Experimental results

Researchers measured KH2PO4 (tetragonal, third-harmonic (tripler) cut plane, 0.1 N load, indenter diagonal along [100], hardest direction, 298 K) and found that its Vickers hardness is 1.51 GPa.

When Si (Fd-3m, (111) face, diamond cubic, softer of two indenter orientations 45 deg apart) is measured, the Vickers hardness is 11.7 GPa.